Laboratory data

Researchers measured Al2O3 (ceramic, 99.5% alumina, at 10 GHz) and found that its static permittivity is 9.5.
Researchers measured ZnS (F-43m, sphalerite) and found that its static permittivity is 7.8.
When Ba3ZnTa2O9 (ceramic, hexagonal ordered perovskite, at 12 GHz, sintered 1650 C for 2 h, density 7.92 g/cm3) is measured, the static permittivity is 30.2.
Researchers measured Mg2Al4Si5O18 (ceramic, indialite/cordierite, microwave frequency, glass ceramic crystallised at 1300 C for 20 h, mixed indialite and cordierite polymorphs) and found that its static permittivity is 4.7.